Values from experiment

| composition | band gap [eV], experimental |
|---|---|
| P (Cmce, black, thermal gap, 298 K) | 0.34 |
| Ne (solid, exciton absorption series limit, 4.2 K) | 21.5 |
| PbTe | 0.22 |
| Cs3Sb (approximate value) | 1.4 |
| SiC (P63mc, 4H, indirect, 300 K) | 3.23 |
| CuInS2 (chalcopyrite) | 1.5 |
| MoSe2 (2H, indirect) | 1.1 |
| AgGaO2 (β, cristobalite structure) | 2.18 |
| CuInTe2 (chalcopyrite, direct, 298 K) | 1.06 |
| ZnO (direct, 300 K) | 3.35 |
| GaInP2 (film, direct, partially CuPt-B ordered, order parameter 0.33, electro-absorption, 298 K) | 1.86 |
| P (monolayer, phosphorene, direct, approximate) | 2.0 |
| NaI | 5.89 |
| TeO2 | 3.8 |
| MgO (cubic) | 7.7 |
| GaN (direct, 0 K) | 3.5 |